Laboratory data

K2Ni(SO4)2(H2O)6 (for Ni, 90 K) by measurement -> effective paramagnetic moment 3.2 μB
USb2 (P4/nmm, for U) by measurement -> effective paramagnetic moment 2.47 μB
Ni3Al (for Ni) by measurement -> effective paramagnetic moment 1.3 μB
UAl3 (Curie-Weiss fit, no diamagnetic correction, for U, 293 to 1073 K) by measurement -> effective paramagnetic moment 3.5 μB
Pr2PdSi3 (for Pr) by measurement -> effective paramagnetic moment 3.47 μB
VF2(H2O)4 (for V, 290 K) by measurement -> effective paramagnetic moment 3.85 μB
Cs2CrF6 (cubic, for Cr, 294 K) by measurement -> effective paramagnetic moment 3.14 μB
Cr(NH3)6Br2 (for Cr, 295 K) by measurement -> effective paramagnetic moment 4.87 μB
Co (γ, for Co) by measurement -> effective paramagnetic moment 3.15 μB
Yb2Ni12P7 (P-6, Zr2Fe12P7 type, Curie-Weiss fit, for Yb, 50 to 298 K) by measurement -> effective paramagnetic moment 4.5 μB
ErSb (Fm-3m, for Er) by measurement -> effective paramagnetic moment 9.6 μB
Er0.7Pr0.3 (polycrystal, average per rare-earth atom) by measurement -> effective paramagnetic moment 8.08 μB
UPTe (I4/mmm, UGeTe type, for U) by measurement -> effective paramagnetic moment 3.2 μB
PdF2 (P42/mnm, rutile, for Pd, 298 K) by measurement -> effective paramagnetic moment 1.97 μB
Pb0.92Mn0.08Te (Fm-3m, NaCl type, Curie-Weiss fit 300-650 K, for Mn) by measurement -> effective paramagnetic moment 4.9 μB
Cr(H2O)6SO4 (for Cr) by measurement -> effective paramagnetic moment 5 μB
GdAgSn (P63/mmc, polycrystal, CaIn2 type, modified Curie-Weiss fit above 52 K, for Gd) by measurement -> effective paramagnetic moment 8.01 μB
Dy2S3 (for Dy) by measurement -> effective paramagnetic moment 10.6 μB
HoAgSe2 (polycrystal, ErAgSe2 type, Curie-Weiss fit 40-300 K, for Ho) by measurement -> effective paramagnetic moment 10.59 μB
K5Ti(CN)8 (for Ti, 93 K) by measurement -> effective paramagnetic moment 1.65 μB
K2Ni2O5 (tetragonal, for Ni) by measurement -> effective paramagnetic moment 1.6 μB
TmS (for Tm) by measurement -> effective paramagnetic moment 7.42 μB
NiCl2 (CdCl2 type, for Ni) by measurement -> effective paramagnetic moment 3.3 μB
TbNiGe2 (Cmcm, CeNiSi2 type, for Tb) by measurement -> effective paramagnetic moment 10.57 μB